Laboratory data

Measurements on NaBaPO4 (monoclinic) yield a unit cell of a = 9.743 Å, b = 5.622 Å, c = 7.26 Å.
Measurements on TlTbTe2 (monoclinic) yield a unit cell of a = 7.85 Å, b = 17.52 Å, c = 4.31 Å.
By experiment, one obtains for Ag3AsO4 (H2_1, 90 K) a unit cell of a = 6.132 Å.
Measurements on TiTe2 yield a unit cell of a = 3.763 Å, c = 6.529 Å.
By experiment, one obtains for Cr2N (hexagonal) a unit cell of a = 4.806 Å, c = 4.478 Å.
Measurements on AmCoGa5 (P4/mmm, HoCoGa5 type) yield a unit cell of a = 4.236 Å, c = 6.829 Å.
By experiment, one obtains for NdAlO3 (R-3c, trigonal) a unit cell of a = 5.339 Å, c = 12.999 Å.
Measurements on XeF2 (solid) yield a unit cell of a = 4.32 Å, c = 7.02 Å.
By experiment, one obtains for Rh4Si5 (monoclinic) a unit cell of a = 12.335 Å, b = 3.508 Å, c = 5.924 Å.
By experiment, one obtains for Co9S8 (Fm-3m, cobalt pentlandite, natural mineral, some Fe and Ni replacing Co) a unit cell of a = 9.973 Å.
By experiment, one obtains for UAsSe (P4/nmm, PbFCl type) a unit cell of a = 3.981 Å, c = 8.371 Å.
By experiment, one obtains for YFe10.5Mo1.5 (I4/mmm, ThMn12 type) a unit cell of a = 8.513 Å, c = 4.783 Å.
By experiment, one obtains for MnBi (P63/mmc, NiAs type, quenched from 400 C, nonferromagnetic) a unit cell of a = 4.33 Å.
By experiment, one obtains for YB4 (tetragonal) a unit cell of a = 7.09 Å, c = 4.01 Å.
By experiment, one obtains for RbClO4 (BaSO4 type) a unit cell of a = 9.27 Å, b = 5.81 Å, c = 7.53 Å.
Measurements on Co3Sn2S2 (rhombohedral, hexagonal setting) yield a unit cell of c = 13.166 Å.
Measurements on YBa2(Cu0.983Fe0.017)3O7 (orthorhombic, nominal Fe content, 298 K) yield a unit cell of a = 3.85 Å, b = 3.88 Å, c = 11.67 Å.
By experiment, one obtains for PbMoO4 (wulfenite) a unit cell of a = 5.44 Å, c = 12.11 Å.
Measurements on NiCr2O4 (Fd-3m) yield a unit cell of a = 8.328 Å.
By experiment, one obtains for Ca10(SiO4)3(SO4)3Cl2 (chlorellestadite, hexagonal, along c) a unit cell of c = 6.849 Å.
By experiment, one obtains for Zr(Al0.5V0.5)2 (P63/mmc, C14) a unit cell of a = 5.311 Å, c = 8.674 Å.
Measurements on Fe3GaAs (disordered hexagonal) yield a unit cell of a = 4.009 Å.
Measurements on Fe3PtN (perovskite type) yield a unit cell of a = 3.857 Å.
By experiment, one obtains for FeSbS (gudmundite) a unit cell of a = 10 Å, b = 5.95 Å, c = 6.73 Å.
Measurements on MoC (Fm-3m, film, B1, sputtered, highest-Tc composition, C content not exactly stoichiometric) yield a unit cell of a = 4.31 Å.
Measurements on PbTe (Fm-3m, rock salt) yield a unit cell of a = 6.428 Å.
By experiment, one obtains for InGaZnO4 (R-3m, (1,1)-type) a unit cell of c = 26.13 Å.
By experiment, one obtains for Gd2Cl3 (Gd2Cl3 type) a unit cell of b = 3.9 Å.
Measurements on PrNi5 (P6/mmm, CaCu5 type) yield a unit cell of a = 4.948 Å, c = 3.973 Å.
By experiment, one obtains for Bi2Sr2Ca0.8Y0.2Cu2O8 (powder, Bi2212) a unit cell of a = 5.41 Å, b = 5.41 Å, c = 30.76 Å.
Measurements on SiO2 (P41212, low-cristobalite) yield a unit cell of a = 4.973 Å, c = 6.95 Å.
By experiment, one obtains for LaCu5 (P6/mmm, D2d) a unit cell of a = 5.18 Å, c = 4.13 Å.